Laboratory data

| composition | Curie temperature [K], experimental |
|---|---|
| (La0.5Nd0.5)0.6667Ca0.3333MnO3 (natural oxygen (16O), coexists with charge-ordered insulating regions) | 100 |
| La2NiMnO6 | 280 |
| Ti2FeRu3Rh2B2 (P4/mbm, approximate) | 285 |
| Rb(Zn0.83Li0.10Mn0.07)4As3 | 24 |